Reported measurements

When Co (low-temperature saturation value) is measured, the saturation moment per atom is 1.71 μB.
Researchers measured MnCr2O4 (at 7400 Oe, 4.2 K) and found that its saturation moment per atom is 0.214 μB.
Researchers measured Co0.8Zn0.2Fe2O4 (Fd-3m, spinel, 0 K) and found that its saturation moment per atom is 0.696 μB.
Researchers measured Fe0.848Cr0.152 (disordered alloy) and found that its saturation moment per atom is 1.81 μB.
When In0.975Cr0.025N (film, wurtzite, approximate, per Cr atom, from saturation magnetisation) is measured, the saturation moment per atom is 0.013 μB.
Researchers measured Fe2MoO4 (inverse spinel, 0 K) and found that its saturation moment per atom is 0.0257 μB.
Researchers measured Mn3ZnC (perovskite) and found that its saturation moment per atom is 0.6 μB.
When Fe0.97N0.03 (α) is measured, the saturation moment per atom is 2.13 μB.
When GdAl2 (printed per Gd atom) is measured, the saturation moment per atom is 2.37 μB.
Researchers measured Nd2Co7B3 (P6/mmm) and found that its saturation moment per atom is 0.67 μB.
Researchers measured Pr3Tl (Pm-3m, Cu3Au type, approximate value, per Pr) and found that its saturation moment per atom is 0.563 μB.
When BiCrO3 (approximate weak net moment of antiferromagnet, below 120 K) is measured, the saturation moment per atom is 0.01 μB.
When Mn2Sn is measured, the saturation moment per atom is 0.9 μB.
Researchers measured PrCo2B2 and found that its saturation moment per atom is 0.6 μB.
When Pr2Fe4Co10BH3.7 (powder, extrapolated to 1/H = 0, 295 K) is measured, the saturation moment per atom is 1.21 μB.
Researchers measured Fe2O3 (α (hematite), weak ferromagnetic moment of canted antiferromagnet, along perpendicular to [111]) and found that its saturation moment per atom is 0.002 μB.
When Co (extrapolated to 0 K, 0 K) is measured, the saturation moment per atom is 1.728 μB.
Researchers measured Fe4N (Pm-3m, γ', low temperature) and found that its saturation moment per atom is 1.76 μB.
When Gd3Fe5O12 (Ia-3d, garnet) is measured, the saturation moment per atom is 0.75 μB.
When Y2Ni7 is measured, the saturation moment per atom is 0.0456 μB.
When Rb0.5Cs0.5CoF3 (6H) is measured, the saturation moment per atom is 0.14 μB.
Researchers measured ZrZn1.9 (ground-state spontaneous moment, per formula unit) and found that its saturation moment per atom is 0.0552 μB.
Researchers measured Ga0.937Mn0.063N (P63mc, film, wurtzite, spontaneous moment, printed per Mn, 2 K) and found that its saturation moment per atom is 0.0756 μB.
Researchers measured Fe (monolayer, (110) face, Fe(110) monolayer-range film on W(110), Ag-overcoated, extrapolated to 0 K, 0 K) and found that its saturation moment per atom is 2.52 μB.
When Pr2Fe14C (powder, 4.2 K) is measured, the saturation moment per atom is 2.05 μB.
Researchers measured NiFe2O4 (spinel, saturation moment per formula unit) and found that its saturation moment per atom is 0.329 μB.
Researchers measured Ho2Fe17N3.0 (P63/mmc, Th2Ni17 type, 4.2 K) and found that its saturation moment per atom is 1.11 μB.
When Y4Co3 (amorphous, film, 4.2 K) is measured, the saturation moment per atom is 0.086 μB.
When TbAl1.79Ni0.21 is measured, the saturation moment per atom is 2.42 μB.
Researchers measured TbFeAl (P63/mmc, MgZn2 type) and found that its saturation moment per atom is 2.15 μB.
When Fe0.7Ni0.3 (mean moment, mainly bcc with minor fcc before annealing, 2 K) is measured, the saturation moment per atom is 2.272 μB.
When GdCo4B (P6/mmm, CeCo4B type, 4.2 K) is measured, the saturation moment per atom is 0.542 μB.